Laboratory data

GdSn3 (Pm-3m, Cu3Au type) was studied experimentally, and its Curie-Weiss temperature equals -73 K.

As measured, GdAg (Pm-3m, CsCl type) is found to have a Curie-Weiss temperature of -77 K.

NbV2O5F (P42/mnm, rutile) was studied experimentally, and its Curie-Weiss temperature equals -17 K.

As measured, Rb2FeF5 (Curie-Weiss fit above 220 K) is found to have a Curie-Weiss temperature of -125 K.

As measured, UO2 (Fm-3m, CaF2 type) is found to have a Curie-Weiss temperature of -200 K.

Zn0.98Cu0.02Fe0.02S1.02 (F-43m, zincblende) was studied experimentally, and its Curie-Weiss temperature equals -110 K.

As measured, Mn0.56Rh0.44 is found to have a Curie-Weiss temperature of 293 K.

Fe0.3NbS2 (from directionally averaged susceptibility) was studied experimentally, and its Curie-Weiss temperature equals -300 K.